Measured properties

Measurements on InAs2S3Se yield a unit cell of a = 12.31 Å, b = 11.43 Å, c = 6.62 Å.

Measurements on SmPd2Ge (YPd2Si type) yield a unit cell of a = 7.501 Å, b = 6.996 Å, c = 5.673 Å.

Measurements on Ti2Fe0.91Ir3.09B3 (298 K) yield a unit cell of a = 8.618 Å, b = 14.975 Å, c = 3.221 Å.

By experiment, one obtains for LuIr1.1Sn3.6 (tetragonal, approximate composition) a unit cell of a = 13.708 Å, c = 9.666 Å.

Measurements on Pb2Sb2S5 (monoclinic) yield a unit cell of a = 50.3 Å.

Measurements on Ru (hcp) yield a unit cell of a = 2.704 Å, c = 4.281 Å.

By experiment, one obtains for Mg2BeAl2Si6O18 (powder, cordierite, 298 K) a unit cell of a = 9.609 Å, c = 9.276 Å.

By experiment, one obtains for PrOs4P12 (Im-3, skutterudite) a unit cell of a = 8.081 Å.

Measurements on PbO (litharge, tetragonal) yield a unit cell of a = 3.976 Å, c = 5.023 Å.

By experiment, one obtains for Ba3SiSe5 (orthorhombic) a unit cell of a = 12.436 Å, b = 9.889 Å, c = 8.956 Å.

Measurements on Ca4Be2Al2Si9O26(OH)2 (bavenite, natural crystal, slightly Al-deficient (x = 0.1)) yield a unit cell of a = 23.19 Å, b = 5.005 Å, c = 19.39 Å.

Measurements on Cu2CdGeS4 (orthorhombic) yield a unit cell of a = 7.7 Å, b = 6.55 Å, c = 6.28 Å.